Values from experiment

formula	superconducting temperature (measured) [K]
Ta	4.44
Nb79.2Sn5.2Al5.2Ge10.4 (Pm-3n, Cr3Si type)	10.9
NdMo6Se8 (Chevrel (PbMo6S8 type))	8.2
DyMo6S8 (hR15)	2.1
Bi2Sr2CaCu2O8 (Bi2212, doped with 1.60 at.% Co, semiconducting below about 190 K)	66
BiPd0.45Pt0.55 (P63/mmc, B8_1 (NiAs type))	3.7
YBa2(Cu0.99Ni0.01)3O7 (orthorhombic, zero resistance, d about 0)	87
Tl0.8Bi0.2Sr2CuO5 (P4/mmm, ceramic, tetragonal, onset, annealed in air at 400 C for 1 h, oxygen content 5±δ)	45
Y(Ba0.4Sr0.6)2Cu3O7 (ceramic, 123 type, resistive midpoint, oxygen content 7-y)	63.3
Pd2Hf0.75Y0.25Al (polycrystal, Heusler, transition midpoint)	3.2
Ti0.4897Nb0.1200Mo0.3903 (annealed 1050 C and water quenched)	2.75
LuBa2Cu3O7 (film, zero-resistance Tc, c-axis oriented film on (100) SrTiO3)	90
PtTe	0.52
Nb3Ge (A-15)	23.2
AuIn2	0.20401
MgCNi3 (antiperovskite)	7
Pd16S7 (cubic, nominal Pd2.2S)	1.63
Hf0.14Re0.86 (I-43m, alpha-Mn type, cI58)	5.86
Ba0.56Rb0.44BiO3	29
BiPtSe (C2)	1.45
Ta0.335Nb0.335Hf0.11Zr0.11Ti0.11 (bcc, zero resistance, ambient pressure)	7.7
PdBiTe	1.2
AlSr2Ca4Cu5O13 (Al-1245)	83
Y2C3 (high-Tc phase, Tc depends on synthesis conditions)	18